{"formula": "ZnO (mean over 32-212 F, 273 to 373 K)", "source": "measured", "heat capacity [J/(mol K)]": 42.6}
{"formula": "LiOH (298 K)", "source": "measured", "heat capacity [J/(mol K)]": 49.66}
{"formula": "Nb (298 K)", "source": "measured", "heat capacity [J/(mol K)]": 25.071}
{"formula": "SiO2", "source": "measured", "heat capacity [J/(mol K)]": 44}
{"formula": "Gd3Ga5O12 (Nd,Cr-codoped)", "source": "measured", "heat capacity [J/(mol K)]": 386.2}
{"formula": "S (orthorhombic, mean over temperature range, 290 to 318 K)", "source": "measured", "heat capacity [J/(mol K)]": 21.9}
{"formula": "Yb2O3 (298 K)", "source": "measured", "heat capacity [J/(mol K)]": 115.3}
{"formula": "Hg2I2 (yellow)", "source": "measured", "heat capacity [J/(mol K)]": 106}
{"formula": "SrO (298 K)", "source": "measured", "heat capacity [J/(mol K)]": 45.03}
{"formula": "InI (Cmcm, 298 K)", "source": "measured", "heat capacity [J/(mol K)]": 51.9}
{"formula": "Nb2C (298.15 K)", "source": "measured", "heat capacity [J/(mol K)]": 63.51}
{"formula": "AgI (β, hexagonal)", "source": "measured", "heat capacity [J/(mol K)]": 56.8}